Reported measurements

formula, source, melting point [°C]
Cu2O (cubic), lab-measured, 1230